- GaSe (298.15 K): formation enthalpy (experimental) -145 kJ/mol